- Fe0.05Ti0.95 (polycrystal, for Nb, 1123 to 1533 K): activation energy of diffusion (measured) 35 kcal/mol
- Pb0.255Tl0.745 (polycrystal, for Pb, 479 to 596 K): activation energy of diffusion (measured) 27 kcal/mol
- Ni0.95Cr0.05 (for Ni): activation energy of diffusion (measured) 62 kcal/mol
- W (approximate value, for Re): activation energy of diffusion (measured) 141 kcal/mol
- Ge (for He, 1023 to 1223 K): activation energy of diffusion (measured) 16 kcal/mol
- NaCl (below 550 C, for Na): activation energy of diffusion (measured) 18 kcal/mol
- U (polycrystal, for U, 1073 to 1313 K): activation energy of diffusion (measured) 28 kcal/mol
- Nb (polycrystal, for Nb, 2073 to 2273 K): activation energy of diffusion (measured) 101 kcal/mol